## K2S3O6
Experimental results
density: 2.33 g/cm³

## ZrN (fcc)
Experimental results
density: 7.35 g/cm³

## ZnSe (P63mc, wurtzite, 300 K)
Experimental results
density: 5.26 g/cm³

## Co79.7P20.3 (amorphous)
Experimental results
density: 7.94 g/cm³

## UB2 (hexagonal, theoretical density)
Experimental results
density: 12.69 g/cm³

## AgNbO3 (theoretical (X-ray) density)
Experimental results
density: 6.8 g/cm³

## H2O (ice XI (orthorhombic))
Experimental results
density: 0.92 g/cm³

## CsB(CN)4 (from X-ray cell)
Experimental results
density: 2.013 g/cm³